## KH2PO4 (at 10 kHz, along a, 298 K)
Lab-measured results
static permittivity: 44.3

## LiNbO3 (doped with 0.2 wt% Fe, along c)
Lab-measured results
static permittivity: 30

## Ca2Nb2O7 (at 50 MHz, approximate, along c)
Lab-measured results
static permittivity: 45

## La6Mg4Ta2W2O24 (ceramic, microwave frequency, sintered at 1400 C)
Lab-measured results
static permittivity: 25.8

## Ba3MgTa2O9 (ceramic, at microwave frequencies, two-step process, sintered 1580 C)
Lab-measured results
static permittivity: 23

## InP (from infrared, 298 K)
Lab-measured results
static permittivity: 12.61

## Pb0.9Ba0.1(Zr0.5Ti0.5)O3 (ceramic, at 1 kHz, doped with 1% Nb2O5, 298 K)
Lab-measured results
static permittivity: 1660

## LiNbO3 (clamped, congruent, 1.5 mol% ZrO2, along c, 298 K)
Lab-measured results
static permittivity: 29.5